Values from experiment

compound	refractive index (lab-measured)
ZnWO4	2.2
ZnO (at 589 nm, zincite, along c)	2.029
Ca7(PO4)2(SiO4)2 (at 589 nm, least principal value)	1.652
MnFe2(PO4)2(OH)2(H2O)6 (P-1, at 589 nm, strunzite, middle principal value)	1.67
SiO2 (quartz, white light)	1.544
K2Mg5Si12O30 (at 589 nm, in the basal plane)	1.543
Rb2Co(SO4)2(H2O)6 (monoclinic, greatest principal value)	1.501
CaF2 (polycrystal, approximate, hot-pressed, infrared)	1.42
Na2PtF6 (middle principal value)	1.469
AlN (infrared)	2.15
Mg3(AsO4)2(H2O)8 (at 589 nm, hoernesite, greatest principal value)	1.596
BaTiO3 (amorphous, film, quasi-amorphous polar film under compressive stress, along in plane, perpendicular to pulling direction)	1.88
AlN (at 3.22704e+06 nm, at 92.9 GHz)	2.879
C (Fd-3m, film, at 590 nm, diamond, CVD diamond coating)	2.4
SiO2 (at 600 nm, quartz, read from a plotted curve, in the basal plane)	1.545
Cu (film, at 1000 nm, vacuum-deposited thin film)	0.197
Mg7F2(SiO4)3 (at 589 nm, humite, single value for anisotropic crystal)	1.649
KTaO3 (Pm-3m, at 633 nm, cubic perovskite, 298 K)	2.24
Na2HPO4(H2O)12 (at 589 nm, middle principal value, 298 K)	1.436
CaMn4Si5O14(OH)2(H2O) (P-1, at 589 nm, santaclaraite, middle principal value)	1.696
(NH4)2MnF5 (at 589 nm, greatest principal value)	1.512
BaSO4 (at 656.3 nm, middle principal value)	1.634
CaF2 (at 10600 nm)	1.2803
CaCO3 (Pnma, at 589 nm, aragonite, single value)	1.63
TlNO3 (at 589 nm, γ, orthorhombic, least principal value)	1.817
BaVO(SiO3)2 (Ama2, at 589 nm, suzukiite, natural, contains about 3.2% SrO, least principal value)	1.73
Cd (at 633 nm, along c)	1.44
Al(OH)3 (powder, mean index)	1.58
BeAl2O4 (at 589 nm, chrysoberyl, synthetic alexandrite, Cr-doped, least principal value)	1.742
GaAs (at 790 nm, at photon energy 1.57 eV)	3.69
ZnS (film, at 550 nm, crystalline film, packing density at least 0.94)	2.3
CaCO3 (R-3c, at 435.8 nm, calcite, along c, 291 K)	1.4942